Researchers measured MoSi2 (ceramic, 1783 K) and found that its Young's modulus is 82.7 GPa. When ZnS (ceramic, sintered) is measured, the Young's modulus is 86 GPa. When Si3N4 (ceramic, β, hot isostatically pressed with Y2O3 additions, about 99% dense) is measured, the Young's modulus is 293 GPa. Researchers measured Al (polycrystal, 99.3% pure, rolled) and found that its Young's modulus is 69.6 GPa. Researchers measured TiC (face centered cubic, 1273 K) and found that its Young's modulus is 352 GPa. When Si (indentation modulus, N-doped float-zone wafer, rough surface (Ra 103 nm), nanoindentation) is measured, the Young's modulus is 181.87 GPa. Researchers measured Co0.4989Al0.4989 (Pm-3m, polycrystal, B2, 998 K) and found that its Young's modulus is 241 GPa. When Al2O3 (approximate, alumina substrate) is measured, the Young's modulus is 415 GPa. When NbSi2 is measured, the Young's modulus is 362 GPa. Researchers measured Fe (α, along [100]) and found that its Young's modulus is 135 GPa. When Co0.5049Al0.4930 (Pm-3m, polycrystal, B2, 783 K) is measured, the Young's modulus is 261 GPa. Researchers measured MgF2 (polycrystal, hot-pressed) and found that its Young's modulus is 114.37 GPa. Researchers measured BN (polycrystal, hexagonal, pyrolytic, parallel to deposition surface, along a, 298 K) and found that its Young's modulus is 30.3 GPa. When Ti2AlN (ceramic, field-assisted sintered 0.25 h at 1400C, high phase purity, 298 K) is measured, the Young's modulus is 252 GPa. When Cu (hard temper) is measured, the Young's modulus is 117 GPa. Researchers measured Ta (bcc) and found that its Young's modulus is 185.7 GPa.